[experimental] Ni (atomisation enthalpy at 298 K from standard-state element, 298 K): cohesive energy = 430.1 kJ/mol
[experimental] Ra (enthalpy of atomisation): cohesive energy = 161.9 kJ/mol
[experimental] Zr (standard sublimation enthalpy, 298 K): cohesive energy = 610 kJ/mol
[experimental] Cs (standard enthalpy of atomization): cohesive energy = 76.5 kJ/mol